Laboratory data

compound & method & density [g/cm³] \\
\hline
ScF3 (R-3c) & experiment & 2.6 \\
ZnS (300 K) & experiment & 4.1 \\
La (given as specific gravity) & experiment & 6.2 \\
ZnS (sphalerite, natural, 298 K) & experiment & 4.1 \\
HAl(UO2)4(PO4)4(H2O)16 (sabugalite, tetragonal) & experiment & 3.2 \\
CeO2 (298 K) & experiment & 7.1 \\
BaO2(H2O2)2 (α) & experiment & 3.6 \\
LiAlSi2O6(H2O) (P21, bikitaite) & experiment & 2.3 \\
Ca2BAsO4(OH)4 (I-4, cahnite, calculated from lattice constants) & experiment & 3.2 \\
Ni3Al & experiment & 7.3 \\
EuCl2 & experiment & 4.9 \\
Ga2S3 (β, wurtzite, calculated from unit cell) & experiment & 3.7 \\
Mg7SiB2N8 (orthorhombic high-pressure modification, calculated from lattice parameters) & experiment & 2.9 \\
BaCa2Si3O9 (walstromite) & experiment & 3.7 \\
Na5Al5Si19O48(H2O)12 (C2/m, dachiardite) & experiment & 2.2 \\
Nd (specific gravity relative to water, 293 K) & experiment & 6.9 \\
Na2Ca(SO4)2 (glauberite) & experiment & 2.8 \\
BaCdBi2 (I4/mmm, SrZnBi2 type, X-ray density) & experiment & 8.3 \\
Ca3Fe2(SiO4)3 (andradite garnet) & experiment & 3.8 \\
CoS2 (Pa-3, 300 K) & experiment & 4.8 \\
Cr0.68Se (P3m1, T' (trigonal, P3m1)) & experiment & 6 \\
CuI (778 K) & experiment & 5.4 \\
K3PO4 (orthorhombic, 290 K) & experiment & 2.6 \\
HgS (red) & experiment & 8.1 \\